formula & method & formation enthalpy [kJ/mol] \\
\hline
OsO4 (298 K) & experiment & -385 \\
Zn3N2 (cubic) & experiment & -23 \\
CaI2 (298 K) & experiment & -537 \\
CoSb & experiment & -42 \\
ThOBr2 (298.15 K) & experiment & -1190 \\
NbH0.5 & experiment & -19 \\
CrO3 (293 K) & experiment & -629 \\
Ca3N2 (298 K) & experiment & -426 \\
LiF (298 K) & experiment & -610 \\
Al2O3 (gamma) & experiment & -1660 \\
TaC (Fm-3m, B1 (rock salt), 298 K) & experiment & -146 \\
Al2O3 & experiment & -1640 \\
B10H14 (298.15 K) & experiment & -29 \\
FeCO3 (R-3c, siderite, 298 K) & experiment & -752 \\
SeO2 (298 K) & experiment & -225 \\
ZnS (cubic (α)) & experiment & -209 \\
CaS (oldhamite, 298.15 K) & experiment & -475 \\
TlBr (Pm-3m, CsCl type) & experiment & -173 \\
C (diamond) & experiment & 1.9 \\
CaSO4 (orthorhombic, 298 K) & experiment & -1430 \\
P4O6 (relative to red phosphorus, 298 K) & experiment & -1590 \\
Na2HPO4 (298 K) & experiment & -1760 \\
TiF4 (298 K) & experiment & -1650 \\
FeCl3(NH3)6 (298 K) & experiment & -894 \\
Nd2(SO4)3(H2O)8 (298.15 K) & experiment & -6380 \\
La2O3 (A-type) & experiment & -1790 \\
NaCN (298 K) & experiment & -90 \\
In2Te3 (cubic, 298 K) & experiment & -192 \\
AgCl (Fm-3m, rock salt (B1), 298.15 K) & experiment & -127 \\
CeO2 (298 K) & experiment & -1090 \\
BaCl2(H2O)2 (298 K) & experiment & -1460 \\
Al4C3 (298 K) & experiment & -209 \\